compound & method & thermal conductivity [W/(m K)] \\
\hline
Mn3O4 (ceramic, bulk density 4.21 g/cm3, 366.5 K) & experiment & 6.58 \\
Al2O3 (along 60 degrees from hexagonal axis, 1000 K) & experiment & 10.5 \\
Ti0.25Zr0.375Hf0.375CoSb (F-43m, half-Heusler, 323 K) & experiment & 6 \\
ZnO (approximate value, 298 K) & experiment & 100 \\
Al2O3 (293 K) & experiment & 43.1 \\
TaB2 & experiment & 13 \\
Nb0.86Hf0.14FeSb (half-Heusler, total, approximate value, 300 K) & experiment & 7.5 \\
ZrB2 (ceramic, hot-pressed at 1800 C, no additive, 473 K) & experiment & 55.1 \\
Mo (99.84% pure, 93 K) & experiment & 174.45 \\
Mo (Im-3m, bcc, 811 K) & experiment & 115 \\
Co (293 K) & experiment & 101 \\
Co0.79Fe0.105Ni0.105Sb3 (skutterudite, lattice part) & experiment & 3.5 \\